## B2Cl4
Lab-measured results
heat of fusion: 11 kJ/mol

## FeS (cubic)
Lab-measured results
heat of fusion: 32 kJ/mol

## KI
Lab-measured results
heat of fusion: 24 kJ/mol

## K
Lab-measured results
heat of fusion: 2.3 kJ/mol

## Nb
Lab-measured results
heat of fusion: 28 kJ/mol

## P4 (P4)
Lab-measured results
heat of fusion: 2.5 kJ/mol

## Ti
Lab-measured results
heat of fusion: 14 kJ/mol

## BaP2O6
Lab-measured results
heat of fusion: 57 kJ/mol